{"formula": "CdSb (298 K)", "source": "experimental", "band gap [eV]": 0.47}